Laboratory data

Q: What unit cell has been measured for Nb0.4Zr0.6 (β, arc-melted, quenched from above 1600 C)?
A: a = 3.48 Å.

Task: give the experimental result for K2Y4Sn2S11 (tetragonal, 115 K).
Answer: unit cell a = 8.59 Å, c = 27.89 Å

Q: What unit cell has been measured for Zn3(PO4)2(H2O)4 (parahopeite)?
A: a = 5.76 Å, b = 7.54 Å, c = 5.29 Å.

Q: What unit cell has been measured for IrSb3 (Im-3, CoAs3 type (skutterudite))?
A: a = 9.25 Å.

Q: What unit cell has been measured for TiSi (FeB type)?
A: a = 3.64 Å, b = 5 Å, c = 6.54 Å.

Task: give the experimental result for Cr3Si (Pm-3n, A15).
Answer: unit cell a = 4.56 Å

Task: give the experimental result for K0.472Na0.249Ca0.279Al1.279Si2.721O8 (triclinic feldspar, K-exchanged natural plagioclase).
Answer: unit cell a = 8.37 Å, b = 12.96 Å, c = 7.16 Å

Q: What unit cell has been measured for SO2 (95 K)?
A: a = 6.03 Å, b = 5.94 Å, c = 6.06 Å.

Task: give the experimental result for K2Na6Fe7O2(SO4)12(H2O)18 (P3, metavoltine).
Answer: unit cell a = 9.57 Å, c = 18.17 Å

Q: What unit cell has been measured for Ti2Cu3 (tetragonally distorted A2)?
A: a = 3.13 Å, c = 13.95 Å.

Q: What unit cell has been measured for In2Pt (Fm-3m, CaF2 type)?
A: a = 6.36 Å.

Task: give the experimental result for Cu3Ge (hexagonal, phase stable 570-750 C).
Answer: unit cell a = 4.17 Å, c = 4.92 Å